Measured properties

compound, source, formation enthalpy [kJ/mol]
Ca4Al2(SO4)(OH)12(H2O)6 (298 K), experimental, -8750
"WCl4 (C2/m, 298 K)", experimental, -443.1
NbBr5 (298 K), experimental, -556
"NbN (ε, hexagonal)", experimental, -236.6
NaI, experimental, -286
As2O3 (claudetite (monoclinic)), experimental, -654.8
"Gd2O3 (C2/m, B-type (monoclinic), 298.15 K)", experimental, -1816
CrS (298 K), experimental, -155.64
"KMg3AlSi3O10(OH)2 (phlogopite, 298.15 K)", experimental, -6256.8
"Sr2SiO4 (Pnma, 298 K)", experimental, -2270.5
NaO2, experimental, -270
"MnO (cubic, 298 K)", experimental, -385